Researchers measured SiC (15R) and found that its band gap is 3.02 eV.
When MgO (ground-state structure, not zinc-blende; at Γ) is measured, the band gap is 7.67 eV.
When AlN is measured, the band gap is 6.05 eV.
When ZnTe (F-43m, zinc blende, 0 K) is measured, the band gap is 2.38 eV.
When ReSi2 (film, from electrical measurements) is measured, the band gap is 0.18 eV.
Researchers measured Al0.5In0.5P (indirect (X)) and found that its band gap is 2.35 eV.
When AgCl (indirect) is measured, the band gap is 3.27 eV.
When Fe2O3 (hematite) is measured, the band gap is 2.0 eV.